## Yb0.1Co4Sb12 (filled skutterudite, nominal filling, 7.6% void occupancy found, diffraction)
Measured results
Debye temperature: 274 K

## S (α, orthorhombic, 298 K)
Measured results
Debye temperature: 527 K

## AlSb (F-43m, zincblende, calorimetric, 273 K)
Measured results
Debye temperature: 370 K

## MgB2
Measured results
Debye temperature: 815 K